Reported measurements

| compound | electron mobility [m²/(V s)], experimental |
|---|---|
| InAs (298 K) | 3 |
| InSb (zinc blende, 298 K) | 8 |
| Hg0.85Mn0.15Te (80 K) | 25 |
| PbTe (Fm-3m, NaCl type, approximate value, 300 K) | 0.16 |
| InSb (polycrystal, n-type, 273 K) | 4.5 |
| HgSe (298 K) | 1.5 |
| Si (As-doped n-type, electron concentration raised 50-fold, 298 K) | 0.08 |
| ZnS (P63mc, wurtzite, highest reported value, Hall, 300 K) | 0.02 |
| Cd3As2 (4e+18 carriers per cm³, tetragonal, Hall, 78 K) | 3.6 |
| InSb (polycrystal, 2.8e+16 carriers per cm³, n-type, undoped, grown from In-rich melt, 77 K) | 7.72 |
| HgSe (F-43m, polycrystal, 2.6e+18 carriers per cm³, zincblende, Hall, 77 K) | 2.07 |
| Pb0.83Sn0.17Se (5.9e+17 carriers per cm³, n-type, annealed at 436 C, Hall, 1.8 K) | 3.74 |
| Ge (300 K) | 0.38 |
| PbS (highest observed, 300 K) | 0.06 |
| Si (intrinsic, 300 K) | 0.13 |
| ZnS | 0.02 |